Laboratory data

Experiment gives CrSe2 (P-3m1, monolayer, 1T, MBE-grown, coexisting with 1T'' phase) a unit cell of a = 3.3 Å.